Laboratory data

formula	unit cell (measured)
CuBiTe2 (Bi2Te3-like hexagonal, 298 K)	a = 4.35 Å, c = 30.1 Å
AlSi5N7O (β)	a = 7.618 Å
YMnO3 (P63cm, hexagonal)	a = 6.125 Å, c = 11.41 Å
Bi2Sr2CaCu2O8 (average subcell)	c = 30.7 Å